Experimental results

compound, source, melting point [°C]
NaI (crystal containing minor NaI dihydrate), experimental, 661
"Al (Fm-3m, fcc)", experimental, 660.1
PbCl2, experimental, 493
Mg3Sb2 (high-temperature modification (β)), experimental, 1228
NbN, experimental, 2400
K2WO4, experimental, 926
"PuGa2 (P6/mmm, AlB2 type, congruent)", experimental, 1264
K, experimental, 62.4
"HfC (Fm-3m, NaCl type)", experimental, 3930
Se (gray (hexagonal)), experimental, 220
CdBr2 (CdI2 type), experimental, 585
"Ga2O3 (C2/m, β)", experimental, 1780
"SeO2 (under pressure, sublimes at 1 atm)", experimental, 340
"AlCl3 (above the sublimation point, so under pressure)", experimental, 192.6
"Na3UF7 (α, congruent)", experimental, 629
CeAl2, experimental, 1460
Pb, experimental, 325.6
"NH4I (Fm-3m, rock-salt (B1))", experimental, 551
CrSi2 (approximate), experimental, 1550
Si, experimental, 1410
SnS (orthorhombic), experimental, 880
LiBF4(H2O), experimental, 117
Ag3Sn (Cu3Ti type (oP8)), experimental, 480
KCdBr3, experimental, 354
"EuF2 (Fm-3m, CaF2 type)", experimental, 1380
"GaAs (F-43m, zincblende)", experimental, 1260
KY(WO4)2 (monoclinic phase is a low-temperature phase), experimental, 1075
"Al6Si2O13 (mullite, given as softening point)", experimental, 1820
O2F2 (solid), experimental, -163
P (α), experimental, 44.1
Pb4SiO6 (incongruent), experimental, 725
Y2O3 (ceramic), experimental, 2410